Measurements on Fe80B20 (amorphous, centre of broad distribution, for Fe, 300 K) yield a hyperfine field of 260 kOe.
By experiment, one obtains for Fe3O4 (averaged Fe3+/Fe2+ site, for Fe, 300 K) a hyperfine field of 450 kOe.
Measurements on Fe (at dilute 119Sn impurity in iron foil, for Sn, 283 K) yield a hyperfine field of 78 kOe.
Measurements on Fe2Zr (Fd-3m, C15, site with 70.3 deg between hyperfine field and [111], for Fe, 4.2 K) yield a hyperfine field of 223 kOe.
Measurements on K3Fe(CN)6 (paramagnet, hyperfine tensor z component, extrapolated to magnetic saturation, for Fe, along z) yield a hyperfine field of 247 kOe.
Measurements on Fe3B7O13Br (trigonal boracite, site B, for Fe, 4.2 K) yield a hyperfine field of 111 kOe.
By experiment, one obtains for Co (fcc, for Co, 0 K) a hyperfine field of 218 kOe.
By experiment, one obtains for Rh2MnSn (Fm-3m, L2_1 Heusler, Sn site, for Sn, 77 K) a hyperfine field of 21 kOe.
Measurements on Mn1.98Fe0.02Sb (Fe on Mn site, above spin-flop transition, spins parallel to c, for Fe, 300 K) yield a hyperfine field of 79 kOe.
Measurements on SrRuO3 (for Ru, 77 K) yield a hyperfine field of 315 kOe.
By experiment, one obtains for Fe4N (face-centre Fe_B site, first of two magnetically inequivalent, for Fe, 298 K) a hyperfine field of 216 kOe.
Measurements on Fe4N (face-centred B site, for Fe, 298 K) yield a hyperfine field of 215 kOe.